| composition | unit cell, measured |
|---|---|
| La2CuO4 (orthorhombic, distorted K2NiF4 type, Abma setting) | a = 5.406 Å, b = 5.37 Å, c = 13.15 Å |
| EuAlF5 (P4, BaFeF5 type) | a = 14.12 Å, c = 14.37 Å |